Experimental results

Experiment gives CsI (75 K) a linear thermal expansion coefficient of 39.1 10⁻⁶/K.
Experiments find that Mg (in the basal plane, 293 to 373 K) has a linear thermal expansion coefficient of 25.6 10⁻⁶/K.
Experiments find that MgO (ceramic, approximate value, 173 K) has a linear thermal expansion coefficient of 6 10⁻⁶/K.
Experiments find that SrWO4 (I41/a, powder, scheelite, in the basal plane, 623 K) has a linear thermal expansion coefficient of 12.27 10⁻⁶/K.
Experiment gives KBr a linear thermal expansion coefficient of 37 10⁻⁶/K.
Experiment gives GaN (P63mc, wurtzite, along c) a linear thermal expansion coefficient of 3.2 10⁻⁶/K.
Experiments find that CaTiO3 has a linear thermal expansion coefficient of 14 10⁻⁶/K.
Experiment gives Ba0.5Sr0.5Co0.8Fe0.2O3 (ceramic, perovskite, oxygen-deficient (O3-δ), 303 to 573 K) a linear thermal expansion coefficient of 9.7 10⁻⁶/K.
Experiments find that AgI (α-, β-AgI, 400 K) has a linear thermal expansion coefficient of -3.2 10⁻⁶/K.
Experiment gives Al2SiO5 (sillimanite, along c, 573 to 1173 K) a linear thermal expansion coefficient of 4.8 10⁻⁶/K.
Experiments find that MgO (293 to 2073 K) has a linear thermal expansion coefficient of 17.08 10⁻⁶/K.
Experiment gives VB2 (P6/mmm, AlB2 type) a linear thermal expansion coefficient of 7.5 10⁻⁶/K.
Experiments find that (Mg0.30Fe0.68Ca0.02)2Si2O6 (orthopyroxene, mean from room temperature, along b) has a linear thermal expansion coefficient of 14.5 10⁻⁶/K.
Experiment gives TiB2 a linear thermal expansion coefficient of 8.28 10⁻⁶/K.
Experiments find that Al2O3 (α, in the basal plane, 273 to 400 K) has a linear thermal expansion coefficient of 5.51 10⁻⁶/K.
Experiments find that BeTe (F-43m, zinc blende, 300 K) has a linear thermal expansion coefficient of 7.66 10⁻⁶/K.
Experiments find that Se has a linear thermal expansion coefficient of 37.1 10⁻⁶/K.
Experiment gives KH2PO4 (along c, 223 to 323 K) a linear thermal expansion coefficient of 44 10⁻⁶/K.
Experiments find that ScVO4 (I41/amd, zircon, along c, 293 to 1473 K) has a linear thermal expansion coefficient of 12.95 10⁻⁶/K.
Experiment gives Mg2Al4Si5O18 (polycrystal, cordierite, 373 to 473 K) a linear thermal expansion coefficient of 0.6 10⁻⁶/K.
Experiment gives Pt (Fm-3m, fcc, 298 to 1273 K) a linear thermal expansion coefficient of 10.45 10⁻⁶/K.
Experiments find that Mn (273 to 373 K) has a linear thermal expansion coefficient of 22.8 10⁻⁶/K.
Experiments find that Sn (along c, 273 to 293 K) has a linear thermal expansion coefficient of 29 10⁻⁶/K.
Experiment gives Ti (commercial purity, 293 to 373 K) a linear thermal expansion coefficient of 8 10⁻⁶/K.